{"formula": "Al2Si4O10(OH)2 (at 589 nm, pyrophyllite, single value)", "source": "experimental", "refractive index": 1.59}
{"formula": "Mg3Nd2(NO3)12(H2O)24 (at 656.3 nm, hexagonal, in the basal plane)", "source": "experimental", "refractive index": 1.5228}
{"formula": "GaP (at 520 nm, 300 K)", "source": "experimental", "refractive index": 3.65}
{"formula": "ZnSiF6(H2O)6 (R-3, at 589 nm, trigonal, I6_1 type, along c)", "source": "experimental", "refractive index": 1.3956}
{"formula": "CuSiF6(H2O)6 (at 486 nm, in the basal plane)", "source": "experimental", "refractive index": 1.4138}
{"formula": "Mn (at 589 nm)", "source": "experimental", "refractive index": 2.41}
{"formula": "Si (at 70175 nm)", "source": "experimental", "refractive index": 3.4188}
{"formula": "MgF2 (film, approximate, at midpoint of transparency range)", "source": "experimental", "refractive index": 1.39}
{"formula": "FePO4(H2O)2 (at 589 nm, strengite, middle principal value)", "source": "experimental", "refractive index": 1.719}
{"formula": "K2Zn(SO4)2(H2O)6 (at 671 nm, middle principal value)", "source": "experimental", "refractive index": 1.4805}
{"formula": "BeF2 (amorphous, at 589 nm, glass)", "source": "experimental", "refractive index": 1.27}
{"formula": "ThO2 (film, at 800 nm)", "source": "experimental", "refractive index": 1.83}
{"formula": "Y3Al5O12 (Ia-3d, at 900 nm, garnet)", "source": "experimental", "refractive index": 1.8186}
{"formula": "FeO(OH) (at 589 nm, γ, lepidocrocite, biaxial crystal)", "source": "experimental", "refractive index": 2.2}
{"formula": "KOH (at 589 nm, greatest principal value)", "source": "experimental", "refractive index": 1.497}
{"formula": "ZnSe (at 1450 nm)", "source": "experimental", "refractive index": 2.46}
{"formula": "Al2SiO4F2 (at 589 nm, topaz, natural, least principal value)", "source": "experimental", "refractive index": 1.61}
{"formula": "SrS2O6(H2O)4 (at 589 nm, hexagonal, larger principal index)", "source": "experimental", "refractive index": 1.5296}
{"formula": "RbSc(SO4)2 (at 589 nm, greatest principal value)", "source": "experimental", "refractive index": 1.55}
{"formula": "Zn(NH3)2Cl2 (at 589 nm, middle principal value)", "source": "experimental", "refractive index": 1.603}
{"formula": "Al2SiO5 (at 589 nm, sillimanite, pale brown crystal, least principal value)", "source": "experimental", "refractive index": 1.6612}
{"formula": "BaF2 (Fm-3m, at 265.2 nm, fluorite)", "source": "experimental", "refractive index": 1.5122}
{"formula": "CaZrSi2O7 (C2, at 589 nm, gittinsite, greatest principal value)", "source": "experimental", "refractive index": 1.738}
{"formula": "Si (at 1239.8 nm)", "source": "experimental", "refractive index": 3.52}
{"formula": "NaN3 (in the basal plane)", "source": "experimental", "refractive index": 1.38}
{"formula": "LiTaO3 (at 633 nm, along c)", "source": "experimental", "refractive index": 2.186}
{"formula": "K2Cd(NO2)4 (at 589 nm, greatest principal value)", "source": "experimental", "refractive index": 1.608}
{"formula": "ZnO (P63mc, wurtzite, 298 K)", "source": "experimental", "refractive index": 2.008}
{"formula": "LaBr3 (at 380 nm, Ce-doped)", "source": "experimental", "refractive index": 2.05}
{"formula": "Tb(BrO3)3(H2O)9 (at 589 nm, greatest principal value)", "source": "experimental", "refractive index": 1.605}
{"formula": "Na4Al3Si3O12Cl (at 406 nm, sodalite, natural, white)", "source": "experimental", "refractive index": 1.493}
{"formula": "NaAlO2 (Pna21, at 589 nm, orthorhombic, middle principal value)", "source": "experimental", "refractive index": 1.575}